Experiments find that NaBr (Fm-3m, NaCl structure, 283 K) has a linear thermal expansion coefficient of 42 10⁻⁶/K. Experiments find that LiF (cubic) has a linear thermal expansion coefficient of 34 10⁻⁶/K.